Some typical values of the forbidden gap are 2.7 eV for Na₆Pb₃(PS₄)₄, 3.69 eV for NaEr(MoO₄)₂, 3.93 eV for Na₂Ga₂SiS₆ and 0.82 eV for NaSb.